Measured properties

Researchers measured SiO2 (α-quartz, along c, 250 K) and found that its thermal conductivity is 13 W/(m K).
When MgO (typical value, 273.2 K) is measured, the thermal conductivity is 53 W/(m K).
Researchers measured Ta (373 K) and found that its thermal conductivity is 55 W/(m K).
When Sn (highest-purity specimen, 300 K) is measured, the thermal conductivity is 67 W/(m K).
When (La0.2Ce0.2Nd0.2Sm0.2Eu0.2)2Zr2O7 (ceramic, 298 K) is measured, the thermal conductivity is 0.76 W/(m K).
Researchers measured Hg (rhombohedral, along c, 100 K) and found that its thermal conductivity is 39 W/(m K).
When BAs (ambient pressure, lower-conductivity sample of two) is measured, the thermal conductivity is 350 W/(m K).
When Cu (nominal value of certified reference material, 293 K) is measured, the thermal conductivity is 375 W/(m K).
Researchers measured Be (1000 K) and found that its thermal conductivity is 91 W/(m K).
When KY(WO4)2 (Yb-doped laser crystal) is measured, the thermal conductivity is 3.3 W/(m K).
When SrCl2 (ceramic, hot-pressed, impure, corrected for 3 vol% TiO2 opacifier, 400 K) is measured, the thermal conductivity is 1.3 W/(m K).
When YAlO3 (Nd-doped laser crystal, 1 wt% Nd2O3) is measured, the thermal conductivity is 11 W/(m K).